Reported measurements

Researchers measured Li2B4O7 (at 589 nm, least principal value) and found that its refractive index is 1.6.
When Cs2Fe(SO4)2(H2O)6 (at 589 nm, greatest principal value, 298 K) is measured, the refractive index is 1.5.
When ThSiO4 (P21/c, at 589 nm, huttonite, synthetic, least principal value) is measured, the refractive index is 1.9.
Researchers measured SrSO4 (Pnma, at 589 nm, celestine, greatest principal value) and found that its refractive index is 1.6.
When K5Nd(SO4)4 (at 591 nm, greatest principal value) is measured, the refractive index is 1.6.
When CuSO4(H2O)5 (at 589 nm, triclinic, middle principal value) is measured, the refractive index is 1.5.
When RbSc(SO4)2 (at 589 nm, least principal value) is measured, the refractive index is 1.5.
Researchers measured Pb2(UO2)(CO3)3 (at 589 nm, widenmannite, least principal value) and found that its refractive index is 1.8.
Researchers measured NaCl (Fm-3m, at 2357 nm, rock salt) and found that its refractive index is 1.5.
Researchers measured Gd2SiO5 (at 450 nm) and found that its refractive index is 1.9.
When CaTiO3 (at 590 nm, perovskite, greatest principal value) is measured, the refractive index is 2.4.
When AlRb(SO4)2(H2O)12 (Pa-3, at 589 nm, 293 K) is measured, the refractive index is 1.5.